Values from experiment

Q: What formation enthalpy has been measured for XeO3 (solid, 298 K)?
A: 402 kJ/mol.

Q: What formation enthalpy has been measured for GdCl3?
A: -1005.6 kJ/mol.

Task: give the experimental result for TaSi2 (298 K).
Answer: formation enthalpy -97 kJ/mol

Task: give the experimental result for P4S3 (298 K).
Answer: formation enthalpy -154.2 kJ/mol

Task: give the experimental result for Ce(NO3)3 (298 K).
Answer: formation enthalpy -1225.9 kJ/mol

Task: give the experimental result for Ca(OH)2 (from sum of reaction enthalpies, 291 K).
Answer: formation enthalpy -984.81 kJ/mol

Q: What formation enthalpy has been measured for BeBr2 (orthorhombic, 298 K)?
A: -355.6 kJ/mol.

Task: give the experimental result for Pt5Pu (298 K).
Answer: formation enthalpy -265 kJ/mol

Q: What formation enthalpy has been measured for K2MoO4?
A: -1497.9 kJ/mol.

Task: give the experimental result for FeBr2 (trigonal).
Answer: formation enthalpy -250 kJ/mol

Q: What formation enthalpy has been measured for Al2Si2O5(OH)4 (kaolinite, 298.15 K)?
A: -4120.1 kJ/mol.

Task: give the experimental result for RbCl (298 K).
Answer: formation enthalpy -435.4 kJ/mol